compound & method & thermal conductivity [W/(cm K)] \\
\hline
CdGeAs2 (I-42d, chalcopyrite) & experiment & 0.042 \\
Ag (99.999+% pure, recommended value, 80 K) & experiment & 4.7 \\
ZnO (500 K) & experiment & 0.13 \\
C (polycrystal, graphite, 373 K) & experiment & 1.8 \\
AlN (substrate, rounded guide value) & experiment & 1.8 \\
C (Fd-3m, diamond, 298 K) & experiment & 24 \\
Cu0.706Zn0.294 (polycrystal, nominal 70Cu-30Zn brass, taken as weight percent, approximate, 298 K) & experiment & 1.3 \\
Al2O3 (ceramic, sintered, 99.5% purity) & experiment & 0.35 \\
GaN (film, on sapphire) & experiment & 1.3 \\
Pb (low temperature, purity-dependent, 4.2 K) & experiment & 18 \\
Ni (high-purity, 300 K) & experiment & 0.91 \\
Cu0.706Zn0.294 (brass, 30% Zn by weight, 373 K) & experiment & 1.3 \\
Ta (purity at least 99.9%, 70 K) & experiment & 0.62 \\
ZnSe (polycrystal, CVD) & experiment & 0.17 \\
TiSi2 (polycrystal, 1173 K) & experiment & 0.33 \\
BaF2 (225 K) & experiment & 0.2 \\
Al (500 K) & experiment & 2.4 \\
Al2O3 (ruby, Cr-doped (ruby), in the basal plane, 300 K) & experiment & 0.33 \\
Pd (Fm-3m, fcc, 298 K) & experiment & 0.71 \\
Hf (polycrystal, crystal bar containing 2% Zr, 773 K) & experiment & 0.2 \\
Ca5(PO4)3F (P63/m, apatite, along [10-10]) & experiment & 0.019 \\
ThO2 (973 K) & experiment & 0.03 \\
Cu2O (99.9% pure, crystals with polycrystalline interface, 196.9 K) & experiment & 0.062 \\
Y3Fe5O12 (zero field, 2.31 mm2 cross-section, along [321], 2.5 K) & experiment & 0.014 \\
KCl0.715Br0.285 (15 K) & experiment & 0.17 \\
CrSi2 (300 K) & experiment & 0.054 \\
C (Fd-3m, diamond, Type I, 298 K) & experiment & 9.1 \\
AlN (nearly free of impurities and defects, 298 K) & experiment & 3.5 \\
Si (300 K) & experiment & 1.6 \\
BeO (ceramic, 98% pure, 673 K) & experiment & 0.71 \\
Ta (1434 K) & experiment & 0.57 \\
Fe (high-purity, 1000 K) & experiment & 0.32 \\